When Ba2Co2Fe12O22 (77 K) is measured, the saturation magnetisation is 0.26 T.
When Dy (0 K) is measured, the saturation magnetisation is 3.8 T.
Researchers measured Fe4N (film, γ', 170 nm epitaxial film on SrTiO3) and found that its saturation magnetisation is 1.7 T.
When Fe40Ni38Mo4B18 (amorphous, saturation induction) is measured, the saturation magnetisation is 0.88 T.
Researchers measured Fe (298 K) and found that its saturation magnetisation is 2.2 T.
When Fe (in a field of 4 kA/m) is measured, the saturation magnetisation is 2.1 T.
Researchers measured Y2.5Sm0.5Ga1.2Fe3.8O12 (Ia-3d, garnet) and found that its saturation magnetisation is 0.019 T.
When Fe (film, Fe layers in Fe/Cr/Fe(100) trilayer, 298 K) is measured, the saturation magnetisation is 2 T.
When Ni0.799Fe0.170Mo0.031 (γ, 79 wt% Ni, 5 wt% Mo supermalloy) is measured, the saturation magnetisation is 0.79 T.
Researchers measured Fe (99.99% pure, saturation induction, 298 K) and found that its saturation magnetisation is 2.2 T.
When GdFe2 (amorphous) is measured, the saturation magnetisation is 0.39 T.
When SmFeO3 (orthorhombically distorted perovskite) is measured, the saturation magnetisation is 0.0084 T.
When Ba5Zn2Ti3Fe12O31 (18H, 298 K) is measured, the saturation magnetisation is 0.095 T.
When FeNi3 (Pm-3m, Cu3Au (L1_2) type, ordered, 298 K) is measured, the saturation magnetisation is 1.3 T.
Researchers measured Y3Ga0.6Fe4.4O12 (garnet, 293 K) and found that its saturation magnetisation is 0.085 T.
When Pd0.985Co0.015 (extrapolated to 0 K) is measured, the saturation magnetisation is 0.087 T.
When Fe1.34Ti0.66O3 (titanohematite, approximate maximum versus composition, spontaneous) is measured, the saturation magnetisation is 0.19 T.
When Ba2Zn2Fe12O22 (hexagonal ferrite) is measured, the saturation magnetisation is 0.28 T.
Researchers measured Li0.5Fe2.5O4 (ordered spinel, 4.2 K) and found that its saturation magnetisation is 0.42 T.
Researchers measured CoPt (298 K) and found that its saturation magnetisation is 0.99 T.
When Ni0.86Fe0.14 (298 K) is measured, the saturation magnetisation is 0.95 T.
Researchers measured Fe2Co (saturation induction, approximate composition, 298 K) and found that its saturation magnetisation is 2.4 T.
Researchers measured Ba3Cu2Fe24O41 (Z-type hexaferrite, 293 K) and found that its saturation magnetisation is 0.31 T.
Researchers measured Y2.6Sm0.4Fe3.8Ga1.2O12 (film) and found that its saturation magnetisation is 0.024 T.